Values from experiment

AgCl (at 656 nm, chlorargyrite) | measured | refractive index 2.047
Ca2Mg5Si8O22F2 (at 589 nm, fluor-tremolite, monoclinic, greatest principal value) | measured | refractive index 1.602
FePO4(H2O)2 (Pbca, at 589 nm, strengite, natural mineral, greatest principal value) | measured | refractive index 1.741
Ca(B(OH)4)2 (P-1, at 589 nm, frolovite, least principal value) | measured | refractive index 1.563
Mg(UO2)2(PO4)2(H2O)8 (at 589 nm, saléeite, middle principal value) | measured | refractive index 1.57
InP (F-43m, sphalerite, far infrared, below TO phonon (static), 298 K) | measured | refractive index 3.54
InP (near the absorption edge, 298 K) | measured | refractive index 3.4
MnSiO3 (at 589 nm, rhodonite, middle principal value) | measured | refractive index 1.726